According to lab measurements, LiTaO3 has an elastic constant C66 of 93 GPa.
According to lab measurements, LiNbO3 (trigonal 3m, 298 K) has an elastic constant C66 of 75 GPa.
According to lab measurements, Sn (I41/amd, white, 288 K) has an elastic constant C66 of 23 GPa.
In the laboratory, SiO2 (quartz) shows an elastic constant C66 of 40 GPa.
In the laboratory, SiO2 (α-quartz, isothermal, constant field, 298 K) shows an elastic constant C66 of 40 GPa.
According to lab measurements, Mg (hexagonal) has an elastic constant C66 of 19 GPa.
In the laboratory, Zn4Si2O7(OH)2(H2O) (hemimorphite, 298 K) shows an elastic constant C66 of 26 GPa.
According to lab measurements, KAlSi3O8 (natural K-feldspar, monoclinic constants) has an elastic constant C66 of 37 GPa.
In the laboratory, Ni80P20 (amorphous, film, electroless film, transversely isotropic, axis 3 = growth direction, 303 K) shows an elastic constant C66 of 38 GPa.
According to lab measurements, ZnO (P63mc, film, wurtzite, film on Si substrate) has an elastic constant C66 of 44 GPa.
In the laboratory, KH2PO4 (293 K) shows an elastic constant C66 of 6 GPa.
In the laboratory, BaSO4 (barite, 298 K) shows an elastic constant C66 of 27 GPa.
According to lab measurements, YLiF4 (tetragonal, 298 K) has an elastic constant C66 of 18 GPa.
In the laboratory, Os shows an elastic constant C66 of 268 GPa.
In the laboratory, In (77 K) shows an elastic constant C66 of 16 GPa.
According to lab measurements, AlN (P63mc, film, wurtzite, c-axis oriented, dc magnetron sputtered on Si3N4/Si(100)) has an elastic constant C66 of 119 GPa.
According to lab measurements, CaWO4 (scheelite, 298 K) has an elastic constant C66 of 41 GPa.
According to lab measurements, In (293 K) has an elastic constant C66 of 12 GPa.
In the laboratory, U (orthorhombic, 293 K) shows an elastic constant C66 of 75 GPa.
In the laboratory, Mn2SiO4 (300 K) shows an elastic constant C66 of 58 GPa.
According to lab measurements, YNi2B2C (300 K) has an elastic constant C66 of 143 GPa.
According to lab measurements, Hf (298 K) has an elastic constant C66 of 52 GPa.
In the laboratory, BaSO4 (barite, 458 K) shows an elastic constant C66 of 26 GPa.
According to lab measurements, Cu (fcc) has an elastic constant C66 of 75 GPa.
In the laboratory, SiO2 (quartz, average of three determinations, natural quartz, constant field, IRE 1945 axes) shows an elastic constant C66 of 40 GPa.
In the laboratory, Li2SO4(H2O) shows an elastic constant C66 of 27 GPa.
In the laboratory, SiO2 (coesite, 298 K) shows an elastic constant C66 of 59 GPa.